Experimental results

Fe2O3 (γ, maghemite) by measurement -> density 4.9 g/cm³
K2SO4 (Pnma, arcanite, synthetic) by measurement -> density 2.663 g/cm³
BaZrO3 (Pm-3m, cubic perovskite, theoretical density) by measurement -> density 6.23 g/cm³
(NH4)2TeCl6 (Fm-3m, K2PtCl6 type, 298 K) by measurement -> density 2.353 g/cm³
Pt (polycrystal, drawn wire) by measurement -> density 21.275 g/cm³
(NH4)2Pb(SO4)2 (rhombohedral, directly measured) by measurement -> density 3.69 g/cm³
Al2SiO4F1.8(OH)0.2 (topaz, natural, 18.56% F, 0.98% water) by measurement -> density 3.56 g/cm³
NaHg2 (modified AlB2 type, X-ray density from lattice parameters) by measurement -> density 9.96 g/cm³
Cr2N (hexagonal, theoretical) by measurement -> density 6.51 g/cm³
K2Ag2SnSe4 (monoclinic, from X-ray cell) by measurement -> density 4.845 g/cm³
W2Hf (approximate) by measurement -> density 16.8 g/cm³
U3Si2 (tetragonal, X-ray density) by measurement -> density 12.2 g/cm³